Measured properties

composition & method & defect level above the valence band [eV] \\
\hline
Ge (acceptor, for In, 298 K) & experiment & 0.011 \\
GaP (acceptor, neutral to singly ionized (0/-), substitutional Ga site, for Fe) & experiment & 0.7 \\
Si (donor, interstitial Fe, substitutional B, configuration 1, for Fe-B pair) & experiment & 0.1 \\
C (diamond, acceptor, approximate value, for B) & experiment & 0.35 \\
SiC (P63mc, 4H, acceptor, epitaxial layer, for B) & experiment & 0.35 \\
Ge (substitutional, 0/- transition, dislocated Ge, for Cu) & experiment & 0.04 \\
Si (double donor, Nb implanted, for Nb) & experiment & 0.17 \\
GaN (acceptor, approximate, from broad emission band assuming conduction band to acceptor recombination, for Zn, 2 K) & experiment & 0.34 \\
GaAs (double donor, for EL2 (As antisite or As antisite complex)) & experiment & 0.54 \\
CdS (for Cd vacancy) & experiment & 0.8 \\
Si (acceptor, for Zn) & experiment & 0.6 \\
GaAs (single acceptor (0/-), for Ni) & experiment & 0.22 \\